Laboratory data

As measured, KH2PO4 (r41 = r52) is found to have a Pockels coefficient of 8.8 pm/V.

As measured, Ba2NaNb5O15 (at 633 nm, r51, unclamped (low frequency)) is found to have a Pockels coefficient of 90 pm/V.